Values from experiment

| formula | unit cell, measured |
|---|---|
| Ca(VO)2(PO4)2(H2O)5 (sincosite) | a = 8.895 Å, c = 12.727 Å |